According to lab measurements, CsMn4Cl9 has a Curie-Weiss temperature of -40 K.

In the laboratory, K2Cr(SO4)2(H2O)2 shows a Curie-Weiss temperature of -4 K.

In the laboratory, Eu3O4 shows a Curie-Weiss temperature of 7 K.

In the laboratory, GdAlO3 (Pnma) shows a Curie-Weiss temperature of -4.8 K.

In the laboratory, Eu2P2O7 shows a Curie-Weiss temperature of -3 K.

In the laboratory, TbGa2 (P6/mmm, AlB2 type) shows a Curie-Weiss temperature of -20 K.

In the laboratory, Nb50Ni40Fe10 (amorphous, fit with temperature-independent term, small cluster contribution present) shows a Curie-Weiss temperature of -79 K.

According to lab measurements, K3Cr(NCS)6(H2O)4 has a Curie-Weiss temperature of 0 K.

According to lab measurements, Ti2O2.3F1.7 (P42/mnm, rutile) has a Curie-Weiss temperature of -77 K.

According to lab measurements, Ni2(OH)3Cl (powder) has a Curie-Weiss temperature of 19 K.

In the laboratory, KMnF3 (powder, cubic perovskite, precipitated from aqueous solution, fit above 100 K) shows a Curie-Weiss temperature of -202 K.

According to lab measurements, Na8(AlSiO4)6 (sodalite) has a Curie-Weiss temperature of -168 K.

In the laboratory, MgCr2O4 (spinel) shows a Curie-Weiss temperature of -400 K.

In the laboratory, CuGaMnO4 (spinel) shows a Curie-Weiss temperature of -63 K.

According to lab measurements, UIr2Si2 (P4/nmm, CaBe2Ge2 type, along c) has a Curie-Weiss temperature of 1.8 K.

In the laboratory, Pr (polycrystal) shows a Curie-Weiss temperature of 7 K.

According to lab measurements, CsCuCl3 (fit above 420 K Jahn-Teller transition, along a) has a Curie-Weiss temperature of 63 K.

According to lab measurements, FeSO4(H2O)7 (Curie-Weiss fit to paramagnetic susceptibility) has a Curie-Weiss temperature of -1 K.

According to lab measurements, NpB2C (R-3m, polycrystal, ThB2C type, modified Curie-Weiss fit, approximate) has a Curie-Weiss temperature of 23 K.

In the laboratory, Mn5Si3 (P63/mcm, hexagonal) shows a Curie-Weiss temperature of -9.1 K.

According to lab measurements, Rh1.6Ni0.4MnSn (Fm-3m, L2_1 Heusler) has a Curie-Weiss temperature of 380 K.

In the laboratory, CeOs2Si2 shows a Curie-Weiss temperature of -580 K.

In the laboratory, NpC (Fm-3m, NaCl type) shows a Curie-Weiss temperature of 225 K.

According to lab measurements, U2Ga3 (orthorhombic, fit below 250 K) has a Curie-Weiss temperature of 22 K.